The gap of Zr3Al2 is 0 eV, as it is metallic.

Al0.25Ga0.25In0.5P has a gap of approximately 2.25 eV.

For AlGe2, the gap is zero.

The conduction band of Ga0.25Al0.75As lies about 2.0 eV above its valence band.